{"formula": "Tb (magnon drag peak, along a, 26 K)", "source": "measured", "Seebeck coefficient [μV/K]": -2.8}
{"formula": "Na1.5Co2O4 (ceramic, out-of-plane of partly textured ceramic, 95.5% dense, 298 K)", "source": "measured", "Seebeck coefficient [μV/K]": 77.2}
{"formula": "GaN (film, 6e+18 carriers per cm³, n-type, Si-doped, in the basal plane, 300 K)", "source": "measured", "Seebeck coefficient [μV/K]": -105}
{"formula": "Hf (older Pb reference scale, 200 K)", "source": "measured", "Seebeck coefficient [μV/K]": 3.7}
{"formula": "Ru (300 K)", "source": "measured", "Seebeck coefficient [μV/K]": -1.4}
{"formula": "TiC0.59 (298 K)", "source": "measured", "Seebeck coefficient [μV/K]": -7.7}
{"formula": "Si (film, 2e+19 carriers per cm³, p-type polysilicon, density is acceptor concentration)", "source": "measured", "Seebeck coefficient [μV/K]": 315}
{"formula": "NiAl (β, approximate)", "source": "measured", "Seebeck coefficient [μV/K]": -5}
{"formula": "C4.1F (graphite intercalation compound fibre, broad maximum near 200 K, 200 K)", "source": "measured", "Seebeck coefficient [μV/K]": 16}
{"formula": "Tl (500 K)", "source": "measured", "Seebeck coefficient [μV/K]": -1.5}
{"formula": "SmB66 (2.7e+16 carriers per cm³, 300 K)", "source": "measured", "Seebeck coefficient [μV/K]": 100}
{"formula": "W (Im-3m, bcc)", "source": "measured", "Seebeck coefficient [μV/K]": 1.5}
{"formula": "Ni (solid at the melting point)", "source": "measured", "Seebeck coefficient [μV/K]": -44}
{"formula": "TiC0.6 (298 K)", "source": "measured", "Seebeck coefficient [μV/K]": -4}
{"formula": "MnSi1.75 (higher manganese silicide, undoped p-type, typical hole density 2.0-2.5e21 cm-3, along c, 300 K)", "source": "measured", "Seebeck coefficient [μV/K]": 200}
{"formula": "NaCo2O4 (layered, 298 K)", "source": "measured", "Seebeck coefficient [μV/K]": 100}